Measured properties

Researchers measured Hg (solid, 200 K) and found that its linear thermal expansion coefficient is 49 10⁻⁶/K. When TaC (293 K) is measured, the linear thermal expansion coefficient is 5.1 10⁻⁶/K. Researchers measured Fe (α, bcc, 273 to 373 K) and found that its linear thermal expansion coefficient is 11.9 10⁻⁶/K. Researchers measured Pt0.826Rh0.174 (composition converted from wt%, 273 to 983 K) and found that its linear thermal expansion coefficient is 10.7 10⁻⁶/K. When Pt0.8Ir0.2 (83.15 to 273.15 K) is measured, the linear thermal expansion coefficient is 7.53 10⁻⁶/K. Researchers measured Al2O3 (R-3c, ruby, doped with 0.05% Cr, along c, 298 K) and found that its linear thermal expansion coefficient is 6.7 10⁻⁶/K. Researchers measured Si3N4 (film, pyrolytic from SiH4/NH3/H2, 273 to 1273 K) and found that its linear thermal expansion coefficient is 4.2 10⁻⁶/K. When KI (4 K) is measured, the linear thermal expansion coefficient is 0.018 10⁻⁶/K. When Bi (273 K) is measured, the linear thermal expansion coefficient is 12.4 10⁻⁶/K. Researchers measured TiC (273 to 1798 K) and found that its linear thermal expansion coefficient is 8.26 10⁻⁶/K. When SiO2 (amorphous, SRM739 fused silica, 560 K) is measured, the linear thermal expansion coefficient is 0.61 10⁻⁶/K. When NbC0.92 (cubic, 298 to 1273 K) is measured, the linear thermal expansion coefficient is 6.99 10⁻⁶/K. When Fe2B (373 to 1073 K) is measured, the linear thermal expansion coefficient is 9.2 10⁻⁶/K. Researchers measured CdLi (800 K) and found that its linear thermal expansion coefficient is 56 10⁻⁶/K. Researchers measured TiB2 (particulate reinforcement) and found that its linear thermal expansion coefficient is 8.1 10⁻⁶/K. Researchers measured FeTe2 (along c, 300 K) and found that its linear thermal expansion coefficient is 3 10⁻⁶/K. Researchers measured Cu (polycrystal, annealed wire, 293 K) and found that its linear thermal expansion coefficient is 16.8 10⁻⁶/K. Researchers measured C (graphite, average, commercial material, 293 K) and found that its linear thermal expansion coefficient is 5.4 10⁻⁶/K. Researchers measured S (approximate mean, ordinary or slightly elevated temperatures) and found that its linear thermal expansion coefficient is 70 10⁻⁶/K. Researchers measured Ho (along c, 950 K) and found that its linear thermal expansion coefficient is 22.2 10⁻⁶/K. Researchers measured V (20 K) and found that its linear thermal expansion coefficient is 0.13 10⁻⁶/K. When CsBr (Pm-3m, 300 K) is measured, the linear thermal expansion coefficient is 47.2 10⁻⁶/K. When RbBr (Fm-3m, rock-salt, 80 K) is measured, the linear thermal expansion coefficient is 27.2 10⁻⁶/K. Researchers measured Cu (polycrystal, 90 K) and found that its linear thermal expansion coefficient is 9.5 10⁻⁶/K.